Reported measurements

composition	saturation magnetisation (measured) [T]
Fe3O4 (magnetite)	0.546